Laboratory data

Na2.72K0.25LaSi6O15(H2O)2.25 by measurement -> unit cell a = 7.42 Å, b = 31.04 Å, c = 7.2 Å
KIO3 (perovskite, cubic perovskite cell) by measurement -> unit cell a = 4.47 Å
V5Si3 (I4/mcm, W5Si3 type) by measurement -> unit cell a = 9.41 Å, c = 4.75 Å
Ag2O by measurement -> unit cell a = 4.76 Å
Cu2ZnSiSe4 (orthorhombic) by measurement -> unit cell b = 6.72 Å
Fe5HO8(H2O)4 (ferrihydrite) by measurement -> unit cell a = 5.08 Å, c = 9.4 Å
In (tetragonal) by measurement -> unit cell a = 4.59 Å, c = 4.95 Å
NaCaB5O9(H2O)5 (probertite) by measurement -> unit cell a = 13.88 Å, b = 12.56 Å, c = 6.61 Å
Hf2Ir (Fd-3m, Ti2Ni type) by measurement -> unit cell a = 12.35 Å
Co2Nb (Fd-3m, powder, C15) by measurement -> unit cell a = 6.77 Å
ZrO2 (monoclinic) by measurement -> unit cell a = 5.16 Å, b = 5.19 Å, c = 5.3 Å
Er2O2SO4 (powder, orthorhombic) by measurement -> unit cell a = 4.13 Å
Sr10(P0.80Mn0.20O4)6F2 (P63/m, apatite) by measurement -> unit cell a = 9.75 Å, c = 7.31 Å
CrN (film, fcc) by measurement -> unit cell a = 4.08 Å
ErCo6Ge6 (P6/mmm, YCo6Ge6 type) by measurement -> unit cell a = 5.07 Å, c = 3.91 Å
Bi0.15La0.45Sr0.4MnO3 (ceramic, tetragonal perovskite-type, Bi content approximate, at phase boundary) by measurement -> unit cell a = 3.87 Å, c = 3.85 Å
Ni3Sn4 (Ni3Sn4 type) by measurement -> unit cell c = 5.22 Å
Ca2Al2(OH)10(H2O)3 (C2AH8, AFm phase, hexagonal cell) by measurement -> unit cell a = 5.79 Å
Ca2B14O20(OH)6(H2O)5 (ginorite) by measurement -> unit cell a = 13.38 Å, b = 14.37 Å, c = 12.26 Å
Nd6Al3.33S14 (Ce6Al3.33S14 type) by measurement -> unit cell c = 6.07 Å
Zr0.3Hf0.7MgMo3O12 (powder, orthorhombic, 298 K) by measurement -> unit cell a = 9.57 Å, c = 13.19 Å
Al2O3 (I41/amd, γ, tetragonal defect spinel) by measurement -> unit cell a = 5.62 Å, c = 7.84 Å
UGeS (tetragonal) by measurement -> unit cell c = 8.31 Å
FeSn (hexagonal) by measurement -> unit cell a = 5.3 Å, c = 4.45 Å
NaCo2O4 (γ) by measurement -> unit cell a = 2.8 Å, c = 10.8 Å
(NH4)2Pt(SCN)6 by measurement -> unit cell a = 6.78 Å, c = 10.47 Å
MgSO4(H2O)4 (leonhardtite) by measurement -> unit cell a = 5.92 Å, b = 13.6 Å, c = 7.91 Å
CuGaS2 (I-42d, chalcopyrite, 298 K) by measurement -> unit cell a = 5.36 Å, c = 10.49 Å
MnZnAl4 (T3 (oC152)) by measurement -> unit cell a = 7.78 Å, b = 23.8 Å, c = 12.6 Å
Be21Co5 by measurement -> unit cell a = 7.68 Å
KO2 (α, tetragonal) by measurement -> unit cell a = 5.7 Å, c = 6.7 Å
OsPS (arsenopyrite type, 298 K) by measurement -> unit cell a = 5.77 Å